{"formula": "SiO2 (α-cristobalite, low-temperature limit, approximate, calorimetric)", "source": "measured", "Debye temperature [K]": 475}
{"formula": "Ar (solid, low-temperature limit, calorimetric, 0 K)", "source": "measured", "Debye temperature [K]": 92}
{"formula": "Au (fitted to entropy at T, calorimetric, 70 K)", "source": "measured", "Debye temperature [K]": 171}
{"formula": "Mo (mostly from very low temperature heat capacity, calorimetric)", "source": "measured", "Debye temperature [K]": 450}
{"formula": "Mo (bcc, mean value)", "source": "measured", "Debye temperature [K]": 380}
{"formula": "Ne (solid, Debye fit to heat capacity where Cv is about half the Dulong-Petit value, calorimetric)", "source": "measured", "Debye temperature [K]": 63}
{"formula": "Al2O3 (R-3c, polycrystal, corundum, elastic, 298 K)", "source": "measured", "Debye temperature [K]": 1029}
{"formula": "ZnTe (F-43m, zincblende, low-temperature limit, elastic)", "source": "measured", "Debye temperature [K]": 223}
{"formula": "Hg2Pt (tetragonal, from two-phase Hg63Pt37 sample)", "source": "measured", "Debye temperature [K]": 167}
{"formula": "Cd (isotropic continuum average, elastic)", "source": "measured", "Debye temperature [K]": 174}
{"formula": "Ti (calorimetric)", "source": "measured", "Debye temperature [K]": 426.2}
{"formula": "CsBr (from measurements near half the Debye temperature)", "source": "measured", "Debye temperature [K]": 125}